As measured, Mg (298 K) is found to have a volume thermal expansion coefficient of 76 10⁻⁶/K.
As measured, Sn (β, 323 K) is found to have a volume thermal expansion coefficient of 69 10⁻⁶/K.
AgCl (Fm-3m, rock salt (B1), 298 to 323 K) was studied experimentally, and its volume thermal expansion coefficient equals 103 10⁻⁶/K.
As measured, WCl6 (78 to 195 K) is found to have a volume thermal expansion coefficient of 170 10⁻⁶/K.
LiCl (Fm-3m, rock salt, 295 K) was studied experimentally, and its volume thermal expansion coefficient equals 134 10⁻⁶/K.
As measured, Ag (three times linear coefficient) is found to have a volume thermal expansion coefficient of 57 10⁻⁶/K.
PbBr2 (273 to 298 K) was studied experimentally, and its volume thermal expansion coefficient equals 100 10⁻⁶/K.
As measured, Mg2TiO4 (Fd-3m, powder, qandilite, 25 C term of polynomial fit to lattice parameters over 25-890 C, 298 K) is found to have a volume thermal expansion coefficient of 27 10⁻⁶/K.
As measured, Mg2SiO4 (forsterite) is found to have a volume thermal expansion coefficient of 25 10⁻⁶/K.
As measured, U (Cmcm, α, orthorhombic, 298 to 923 K) is found to have a volume thermal expansion coefficient of 62 10⁻⁶/K.
As measured, K (160 K) is found to have a volume thermal expansion coefficient of 196 10⁻⁶/K.
KBr (mean over a range from 273 K) was studied experimentally, and its volume thermal expansion coefficient equals 110 10⁻⁶/K.
As measured, MgAl2O4 is found to have a volume thermal expansion coefficient of 21 10⁻⁶/K.
TlCl (Pm-3m, CsCl type, 298 K) was studied experimentally, and its volume thermal expansion coefficient equals 158 10⁻⁶/K.
As measured, KBr (Fm-3m, rock salt, 300 K) is found to have a volume thermal expansion coefficient of 116 10⁻⁶/K.
Na2CO3(H2O)10 (87 to 290 K) was studied experimentally, and its volume thermal expansion coefficient equals 156 10⁻⁶/K.
As measured, CaS (Fm-3m, B1, 303 to 348 K) is found to have a volume thermal expansion coefficient of 51 10⁻⁶/K.
As measured, CsAlSiO4 (Pna21, powder, ABW framework type zeolite, orthorhombic, 293 to 1273 K) is found to have a volume thermal expansion coefficient of 36 10⁻⁶/K.
VOBr (Pmmn, FeOCl type, 78 to 300 K) was studied experimentally, and its volume thermal expansion coefficient equals 30 10⁻⁶/K.
As measured, Cu (1200 K) is found to have a volume thermal expansion coefficient of 70 10⁻⁶/K.
AlCl3 (195 to 290 K) was studied experimentally, and its volume thermal expansion coefficient equals 70 10⁻⁶/K.
As measured, LiAlSiO4 (β-eucryptite, 296 to 920 K) is found to have a volume thermal expansion coefficient of -1.2 10⁻⁶/K.
Pu (three times linear coefficient) was studied experimentally, and its volume thermal expansion coefficient equals 165 10⁻⁶/K.
As measured, Zr (α, 673 K) is found to have a volume thermal expansion coefficient of 25 10⁻⁶/K.